Values from experiment

When NH4HSO4 is measured, the melting point is 146 °C.
When COS is measured, the melting point is -138 °C.
Researchers measured Tl3ZnCl5 and found that its melting point is 344 °C.
When Nd2Ge2Se7 (congruent) is measured, the melting point is 1000 °C.
Researchers measured BrO2F (solid) and found that its melting point is -9 °C.
When Pd0.9421Ir0.0579 is measured, the melting point is 1560 °C.
Researchers measured U0.8Pu0.2O2 (Fm-3m, fluorite) and found that its melting point is 2810 °C.
When AlCl3 (compound also sublimes) is measured, the melting point is 190 °C.